Experiments find that Pb has a thermal conductivity of 34 W/(m K). Experiment gives Al (near room temperature) a thermal conductivity of 237 W/(m K). Experiments find that C (diamond, type IIb, 300 K) has a thermal conductivity of 1340 W/(m K). Experiment gives CrB2 (ceramic, 293 K) a thermal conductivity of 32 W/(m K). Experiment gives SiC (ceramic, α, sintered with 0.4 wt% B and 0.5 wt% C, 1.9% porosity, 723 K) a thermal conductivity of 55 W/(m K). Experiments find that GaP (zincblende, 298 K) has a thermal conductivity of 77 W/(m K). Experiment gives K2Bi8Se13 (β, approximate value, n-type, degenerate, 298 K) a thermal conductivity of 1.3 W/(m K). Experiment gives NaCl a thermal conductivity of 5.9 W/(m K). Experiment gives CaO (ceramic, 298 K) a thermal conductivity of 20 W/(m K). Experiment gives Bi a thermal conductivity of 9 W/(m K). Experiments find that ZnO (filler material) has a thermal conductivity of 26 W/(m K). Experiment gives MoSi2 (1373 K) a thermal conductivity of 17 W/(m K). Experiment gives MgO (periclase, 473 K) a thermal conductivity of 25 W/(m K). Experiment gives SiO2 (quartz, in the basal plane) a thermal conductivity of 6.2 W/(m K). Experiment gives Eu0.2Yb0.2Ca0.6Mg2Bi2 (P-3m1, polycrystal, CaAl2Si2 type, p-type, 200-500 nm grains, 873 K) a thermal conductivity of 0.9 W/(m K). Experiments find that ThO2 (ceramic, sintered, zero porosity, 1800 K) has a thermal conductivity of 2 W/(m K).